Values from experiment

compound, source, static permittivity
"SrBi2Nb2O9 (ceramic, orthorhombic, approximate, 298 K)", experimental, 190
AgCl (298 K), experimental, 11